Values from experiment

Ba2CaCu2O6 was studied experimentally, and its superconducting temperature equals 90 K.